Measured properties

Researchers measured GaSb (zincblende, 300 K) and found that its electron mass is 0.041 m_e.
When InAs (Γ valley, 298 K) is measured, the electron mass is 0.022 m_e.
Researchers measured GaN (average weighted mass) and found that its electron mass is 0.19 m_e.
When InSb (4 K) is measured, the electron mass is 0.014 m_e.
Researchers measured Ga2O3 (β, 2DEG at modulation-doped (AlGa)2O3/Ga2O3 interface, transport in (010) plane, 3.5-7 K) and found that its electron mass is 0.31 m_e.
When GaSb (zincblende) is measured, the electron mass is 0.041 m_e.
Researchers measured Sn (1.1e+16 carriers per cm³, α, 1.2 K) and found that its electron mass is 0.024 m_e.
Researchers measured GaAs (zone centre) and found that its electron mass is 0.067 m_e.
Researchers measured ZnSe (conduction band edge) and found that its electron mass is 0.13 m_e.
When Mg2Si (Fm-3m, CaF2 type, lowest conduction subband at X) is measured, the electron mass is 0.45 m_e.
When Ge (Fd-3m, diamond, transverse) is measured, the electron mass is 0.083 m_e.
Researchers measured ZnSe (F-43m, sphalerite) and found that its electron mass is 0.17 m_e.